Reported measurements

When EuCu2P2 (I4/mmm, ThCr2Si2 type, about 13% Cu-deficient sample) is measured, the Curie-Weiss temperature is 46 K.

When LaCrO3 (Pnma) is measured, the Curie-Weiss temperature is -430 K.

Researchers measured Er3Ni7B2 and found that its Curie-Weiss temperature is -7 K.

When Ce(NO3)3(H2O)5 is measured, the Curie-Weiss temperature is -17 K.

Researchers measured PrCoO3 (powder, fit below 190 K) and found that its Curie-Weiss temperature is -35 K.

Researchers measured Mn3B4 (Immm, orthorhombic) and found that its Curie-Weiss temperature is -543 K.

When CrSb (P63/mmc, NiAs type, corrected for Sb diamagnetism) is measured, the Curie-Weiss temperature is -200 K.

Researchers measured PbTe (film, defect-related magnetism, sample-dependent, laser-deposited film) and found that its Curie-Weiss temperature is 75.83 K.

Researchers measured MgMn2O4 and found that its Curie-Weiss temperature is -450 K.

When CeRu2Ge2 is measured, the Curie-Weiss temperature is -70 K.

Researchers measured CoSO4 and found that its Curie-Weiss temperature is -34 K.

Researchers measured CoF2 and found that its Curie-Weiss temperature is -44 K.

When NiSiF6(H2O)6 (along c) is measured, the Curie-Weiss temperature is 0.165 K.

When Co2MnSi is measured, the Curie-Weiss temperature is 1044 K.

Researchers measured YbB6 (fitted at 623-1033 K) and found that its Curie-Weiss temperature is -2 K.

When MnS (Fm-3m, NaCl type) is measured, the Curie-Weiss temperature is -400 K.

Researchers measured MnBr2 (fit 70-180 K) and found that its Curie-Weiss temperature is -2 K.

Researchers measured UGaFe (P-62m, Fe2P type, modified Curie-Weiss fit with temperature-independent term) and found that its Curie-Weiss temperature is 73.6 K.

Researchers measured Tb2Ti2O7 (pyrochlore, approximate) and found that its Curie-Weiss temperature is -20 K.

When CoCl2 is measured, the Curie-Weiss temperature is 38.1 K.

Researchers measured EuC2 and found that its Curie-Weiss temperature is 14 K.

Researchers measured Ho2Sn2O7 (Fd-3m, pyrochlore) and found that its Curie-Weiss temperature is 1.8 K.

Researchers measured GdPdSb (P63/mmc, CaIn2 type) and found that its Curie-Weiss temperature is -14.5 K.

Researchers measured TmIn3 (Pm-3m, AuCu3 type) and found that its Curie-Weiss temperature is -6 K.

Researchers measured Gd (α, polycrystal or average) and found that its Curie-Weiss temperature is 317 K.

When Gd0.50Cr0.50 (amorphous) is measured, the Curie-Weiss temperature is 102 K.

When YbCu2Si2 (along a) is measured, the Curie-Weiss temperature is -160 K.

Researchers measured Cs2MnCl4(H2O)2 and found that its Curie-Weiss temperature is -3 K.

When EuS (Fm-3m, rock salt) is measured, the Curie-Weiss temperature is 18 K.

When Rb2KPdF6 is measured, the Curie-Weiss temperature is -2 K.

Researchers measured V2O3 (metallic state, below 400 K, Curie-Weiss fit with constant term, in the basal plane) and found that its Curie-Weiss temperature is -649 K.

Researchers measured HoRu2Si2 and found that its Curie-Weiss temperature is 11.6 K.